formula & method & density [g/cm³] \\
\hline
Ag (native silver, isometric, specific gravity of mineral) & experiment & 10.5 \\
FeO(OH) (Pnma, goethite, printed as specific gravity) & experiment & 4.26 \\
Sb2O3 (Pccn, valentinite) & experiment & 5.72 \\
ZnO (P63mc, wurtzite, X-ray density, 298 K) & experiment & 5.674 \\
Sb2Te3 (R-3m, rhombohedral) & experiment & 6.5 \\
KFe(MoO4)2 (P-3c1, directly measured density) & experiment & 3.36 \\
MgAl2(PO4)2(OH)2 (lazulite) & experiment & 3.12 \\
CaSO4 (Cmcm, anhydrite) & experiment & 3 \\